Reported measurements

When TlSnPS4 (orthorhombic) is measured, the unit cell is a = 11.76 Å, b = 8.9 Å, c = 6.63 Å.
When YBa2Cu3O6.92 (orthorhombic I) is measured, the unit cell is a = 3.82 Å, b = 3.89 Å, c = 11.69 Å.
When (Ni0.50Fe0.50)3(PO4)2 (sarcopside) is measured, the unit cell is a = 10.31 Å, b = 4.72 Å, c = 5.96 Å.
When PBr3 (orthorhombic, frozen solid) is measured, the unit cell is a = 8.01 Å, b = 10.03 Å, c = 6.44 Å.
When NH4NO3 (V) is measured, the unit cell is c = 9.8 Å.
When Pb6Ag3Sb11S24 (ramdohrite) is measured, the unit cell is a = 12.99 Å, b = 19.21 Å.
Researchers measured Li3AlN2 (cubic) and found that its unit cell is a = 9.46 Å.
Researchers measured Sc2Ga2CuO7 (P63/mmc, (2,1)-type) and found that its unit cell is a = 3.3 Å, c = 28.12 Å.
Researchers measured Er3Ni19B10 (298 K) and found that its unit cell is a = 13.1 Å, b = 8.67 Å, c = 5.76 Å.
Researchers measured Ti2Pd (I4/mmm, MoSi2 type) and found that its unit cell is c = 10.05 Å.
Researchers measured SiC (6H, 298 K) and found that its unit cell is a = 3.08 Å, c = 15.17 Å.
Researchers measured Ag2HgI4 (β) and found that its unit cell is a = 6.32 Å, c = 12.64 Å.